LiCl (298 K) by measurement -> bulk modulus 29 GPa
Fe2SiO4 (adiabatic, isotropic average, 700 K) by measurement -> bulk modulus 129.3 GPa
Au by measurement -> bulk modulus 176 GPa
Fe2SiO4 (spinel, isothermal) by measurement -> bulk modulus 197 GPa